Values from experiment

formula & method & unit cell \\
\hline
MoS2 (molybdenite) & experiment & a = 3.15 Å, c = 12.3 Å \\